Values from experiment

compound	melting point (experimental) [°C]
Tl2Se (approximate)	390
Rb (Im-3m, bcc)	39.3
YCa4O(BO3)3 (Cm, congruent)	1510
CaMgSi2O6 (C2/c, diopside, synthetic)	1381
MgF2	1270
InSn2I5	290
Ge (Fd-3m, diamond cubic)	945
LaAg (congruent)	886